According to lab measurements, As (in the basal plane, 300 K) has a thermal conductivity of 51 W/(m K).
In the laboratory, TiC shows a thermal conductivity of 16.7 W/(m K).
In the laboratory, Sr (298 K) shows a thermal conductivity of 35.6 W/(m K).
In the laboratory, SiO2 (quartz, in the basal plane, 303 K) shows a thermal conductivity of 6.61 W/(m K).